Researchers measured PrCrO3 (Pnma, for Pr, 4.2 K) and found that its ordered moment is 0.5 μB.
When FeAs (Pnma, MnP type, double-helical magnetic order, for Fe) is measured, the ordered moment is 0.5 μB.
When URu2Si2 (tetragonal, for U, along c) is measured, the ordered moment is 0.03 μB.
Researchers measured Y2Fe14B (P42/mnm, 8j1 site, for Fe, 20 K) and found that its ordered moment is 3.09 μB.
Researchers measured TbCo4B (1a site, for Tb, 4.5 K) and found that its ordered moment is 8.1 μB.
When NdNiO3 (perovskite, large-moment Nd site, for Nd, 0.2 K) is measured, the ordered moment is 2 μB.
Researchers measured V2O3 (low-temperature antiferromagnetic phase, for V) and found that its ordered moment is 1.2 μB.
When TbFe3(BO3)4 (for Tb) is measured, the ordered moment is 8.6 μB.
Researchers measured SrTb2O4 (maximum of amplitude-modulated incommensurate order, one Tb site only, moment in bc plane, for Tb, 0.5 K) and found that its ordered moment is 1.92 μB.
When SbNMn3 (T1 tetragonal (c/a > 1), Mn(III) site, for Mn) is measured, the ordered moment is 0.3 μB.
Researchers measured DyCoSi2 (Cmcm, CeNiSi2 type, for Dy, 4.2 K) and found that its ordered moment is 5.74 μB.
Researchers measured Cu2OCl2 (powder, for Cu) and found that its ordered moment is 0.64 μB.
When SrMnO3 (Pm-3m, cubic, for Mn, 77 K) is measured, the ordered moment is 2.6 μB.
When MnO (NaCl structure, for Mn) is measured, the ordered moment is 4.7 μB.
Researchers measured Dy3Al5O12 (Ia-3d, garnet, for Dy) and found that its ordered moment is 9 μB.
When LaFeAsO0.55H0.45 (approximate, for Fe) is measured, the ordered moment is 0.8 μB.
Researchers measured CuCr2Te4 (Fd-3m, spinel, B site, for Cr, 4.2 K) and found that its ordered moment is 3.1118 μB.
When CoO (NaCl type, low temperature, type 2 structure, moment 11.5 deg from [001], for Co) is measured, the ordered moment is 3.8 μB.
When Pr2Fe14B (P42/mnm, 8j1 site, for Fe, 77 K) is measured, the ordered moment is 3.3 μB.
When Sr0.9Ce0.1MnO3 (tetragonal perovskite, C-type antiferromagnetic, spins along c, for Mn, 200 K) is measured, the ordered moment is 2.17 μB.
When NdNi2Si2 (for Nd) is measured, the ordered moment is 2.6 μB.
Researchers measured Nb2Co4O9 (approximate, for Co) and found that its ordered moment is 3 μB.
Researchers measured NiS2 (Pa-3, pyrite, for Ni) and found that its ordered moment is 1.17 μB.
When YCo5 (P6/mmm, CaCu5 type, for Co) is measured, the ordered moment is 1.74 μB.